## YbBr2
Lab-measured results
melting point: 673 °C

## HfC0.94 (maximum melting point, not corrected for zirconium impurity)
Lab-measured results
melting point: 3930 °C

## Ho
Lab-measured results
melting point: 1460 °C

## RbBr
Lab-measured results
melting point: 687 °C